Measured properties

[lab-measured] CaAl2Si2O8 (anorthite, mean above 298 K, relative to 298 K volume): volume thermal expansion coefficient = 14 10⁻⁶/K
[lab-measured] Ca3Al2(SiO4)3 (garnet (grossularite), 293 K): volume thermal expansion coefficient = 18 10⁻⁶/K